{"formula": "Cu2GeS3 (tetragonal, zincblende-like subcell, half the doubled c axis)", "source": "lab-measured", "unit cell": "c = 5.216 Å"}
{"formula": "Cr7C3 (hP80, Cr7C3 type)", "source": "lab-measured", "unit cell": "a = 14.01 Å, c = 4.532 Å"}
{"formula": "OsSi2 (orthorhombic β-FeSi2 type, 300 K)", "source": "lab-measured", "unit cell": "a = 10.15 Å, b = 8.117 Å, c = 8.223 Å"}
{"formula": "PuI3 (orthorhombic)", "source": "lab-measured", "unit cell": "a = 4.326 Å, b = 13.962 Å, c = 9.974 Å"}
{"formula": "K2ReH9 (P-62m)", "source": "lab-measured", "unit cell": "a = 9.607 Å, c = 5.508 Å"}
{"formula": "GeSe0.75Te0.25 (hexagonal, long-c polytype)", "source": "lab-measured", "unit cell": "c = 46.95 Å"}
{"formula": "Pd17Se15 (Pm-3m, palladseite, natural mineral)", "source": "lab-measured", "unit cell": "a = 10.635 Å"}
{"formula": "Al4(PO4)3(OH)3(H2O)9 (vantasselite)", "source": "lab-measured", "unit cell": "a = 10.528 Å, b = 16.541 Å, c = 20.373 Å"}